Values from experiment

compound & method & quadrupole splitting [mm/s] \\
\hline
FeS2 (Pa-3, pyrite, for Fe, 300 K) & experiment & 0.61 \\
SnO2 (P42/mnm, rutile, for Sn, 298 K) & experiment & 0.5 \\